Experimental results

[measured] NH4Cl (solid, 155 K): density = 1.5743 g/cm³
[measured] Hf (hcp, 298 K): density = 13.3 g/cm³
[measured] Li (bc cubic, 293 K): density = 0.534 g/cm³
[measured] Co0.82Ni0.18 (film, hcp): density = 8.9 g/cm³
[measured] CaMg(CO3)2 (dolomite, mineral specific gravity): density = 2.85 g/cm³
[measured] KVO3 (orthorhombic, calculated from measured cell): density = 2.848 g/cm³
[measured] NiNb3S6 (P6322): density = 5.15 g/cm³
[measured] CaMg(CO3)2 (R-3, dolomite, printed as specific gravity): density = 2.9 g/cm³
[measured] Pu2O3 (Ia-3, cubic Mn2O3 type): density = 10.2 g/cm³
[measured] Ca2SiO4 (α): density = 3.07 g/cm³
[measured] PbS (300 K): density = 7.5 g/cm³
[measured] Pu (δ', 738 K): density = 16 g/cm³
[measured] Lu2(SO4)3(H2O)8 (directly measured density): density = 3.23 g/cm³
[measured] ZnAs2 (P21/c, monoclinic): density = 4.94 g/cm³
[measured] Na2B4O7(H2O)10 (290 K): density = 1.6937 g/cm³
[measured] Sr0.95NbO3 (perovskite, from unit-cell volume): density = 5.745 g/cm³
[measured] Be (hot pressed or extruded): density = 1.85 g/cm³
[measured] Mg0.8Fe0.2SiO3 (pyroxene): density = 3.354 g/cm³
[measured] Hg(OH)2(HgSO4)2(H2O) (monoclinic, from X-ray cell): density = 6.17 g/cm³
[measured] PbF2 (Fm-3m, fluorite, 298 K): density = 7.76 g/cm³
[measured] ZnS (F-43m, zincblende, 300 K): density = 4.11 g/cm³
[measured] NaFeS2(H2O)2 (C2/c, erdite, measured specific gravity): density = 2.3 g/cm³
[measured] Ni0.36Zn0.64Fe2O4 (ceramic): density = 5.3 g/cm³
[measured] Yb (fcc, 293 K): density = 7 g/cm³
[measured] PrSi2 (tetragonal, theoretical density): density = 5.64 g/cm³
[measured] MgHPO4(H2O)7 (monoclinic, 288 K): density = 1.728 g/cm³
[measured] Bi0.9Yb0.1FeO3 (ceramic, X-ray density, nominal composition, minor impurity phases present): density = 8.3 g/cm³
[measured] TiO2 (Pbca, brookite, 273 K): density = 4.135 g/cm³
[measured] BaBiO3 (orthorhombic): density = 7.88 g/cm³
[measured] FeO(OH) (Pnma, goethite, X-ray density): density = 4.26 g/cm³
[measured] Na2Zr(PO4)(CO3)(OH)(H2O)2 (C2/m, voggite, calculated from X-ray cell): density = 2.704 g/cm³
[measured] Al2O3 (ceramic, 99.99% Al2O3, 1.5 um grains): density = 3.974 g/cm³